Reported measurements

When Os (P63/mmc, hcp) is measured, the bulk modulus is 395 GPa.

Researchers measured BP and found that its bulk modulus is 173 GPa.